Values from experiment

| composition | band gap [eV], experimental |
|---|---|
| SiC (β (cubic)) | 2.2 |
| C (Fd-3m, diamond, indirect, type IIb, optical transmission, 295 K) | 5.5 |
| ZnTe (cubic) | 2.1 |
| CuBiS2 | 1.6 |